Reported measurements

| formula | melting point [°C], measured |
|---|---|
| NiSi (Pnma, MnP type) | 992 |
| PbCl2 (PbCl2 type) | 501 |